Values from experiment

Experiment gives W12O34 (powder, spark plasma sintered, from only 10 main reflections) a monoclinic angle β of 106 °.

Experiments find that Pb2SO5 (monoclinic) has a monoclinic angle β of 116 °.

Experiments find that Cu(ReO4)2 (monoclinic) has a monoclinic angle β of 93 °.

Experiments find that Rb0.36Sn2.36Bi11.64Se20 (monoclinic) has a monoclinic angle β of 117 °.

Experiments find that U4Ga20Pd11 (U4Ga20Ni11 type) has a monoclinic angle β of 125 °.

Experiment gives Mg5(BO3)O(OH)5(H2O)2 (wightmanite) a monoclinic angle β of 92 °.

Experiment gives (NH4)3K3(HP2O7)2(H2O)2 a monoclinic angle β of 108 °.

Experiments find that Cu3GdS3 (monoclinic) has a monoclinic angle β of 98 °.

Experiments find that Mg(UO2)2(PO4)2(H2O)10 (saleeite) has a monoclinic angle β of 135 °.

Experiment gives Ge3SnSe6Te (α, monoclinic) a monoclinic angle β of 91 °.

Experiments find that Th2Na(PO4)3 has a monoclinic angle β of 101 °.

Experiment gives SrAlF4(OH)(H2O) (acuminite) a monoclinic angle β of 112 °.